In the laboratory, BaPt4Ge12 (Im-3, filled skutterudite) shows a superconducting temperature of 5.3 K. According to lab measurements, RuSr2EuCu2O8 (P4/mbm, oxygen-deficient) has a superconducting temperature of 36 K.